formula & method & bond length [Å] \\
\hline
Tm5(BO3)2F9 (C2/c, shortest Tm-O distance, for Tm-O, 293 K) & experiment & 2.3 \\
FeSiO3 (clinoferrosilite, tetrahedron mean, site SiB, for Si-O) & experiment & 1.6 \\
HgCrO4(H2O)0.5 (C2/c, monoclinic, for O-H) & experiment & 0.94 \\
Ag2O (mean Ag-O distance, for Ag-O) & experiment & 2.1 \\
Dy (P63/mmc, hcp, for Dy-Dy, 298 K) & experiment & 3.5 \\
CsMn4Cl9 (I41/a, mean distance, for Cs-Cl) & experiment & 3.7 \\
Ca5(PO4)3Cl (P63/m, chlorapatite, Ca2 site, for Ca-Cl) & experiment & 2.8 \\
CrO2 (P42/mnm, rutile, four of the six Cr-O bonds, for Cr-O) & experiment & 1.9 \\